formula & method & melting point [°C] \\
\hline
MgO (periclase) & experiment & 2800 \\
KMnCl3 & experiment & 490 \\
Ru (hexagonal) & experiment & 2333 \\
NbCl5 (monoclinic) & experiment & 205.8 \\
Cs3AlF6 & experiment & 820 \\
Ta (Im-3m, bcc) & experiment & 3017 \\
MnF2 (P42/mnm, rutile) & experiment & 930 \\
KNO3 & experiment & 336 \\
MnB (congruent) & experiment & 1890 \\
Al2O3 (white fused alumina, 99.5% Al2O3) & experiment & 2050 \\
NO3F (solid, triple point) & experiment & -175 \\
Mg (99.7% purity) & experiment & 649 \\
Ce2Si2O7 & experiment & 1760 \\
Na3EuCl6 (incongruent) & experiment & 489 \\
CoBr2(H2O)6 & experiment & 48 \\
Ca(ClO3)2 (with some oxygen loss) & experiment & 340 \\